Measured properties

In the laboratory, NiP2 (NiP2 type, monoclinic) shows a unit cell of b = 5.614 Å.
In the laboratory, K2Zn(H2O)6(SeO4)2 (monoclinic) shows a unit cell of a = 9.212 Å, b = 12.391 Å, c = 6.278 Å.